Table 6. Forbidden gap of some solids
Material	$E_g$ (eV)
Ag2BaGeSe4	1.57
AgLu(MoO4)2	3.08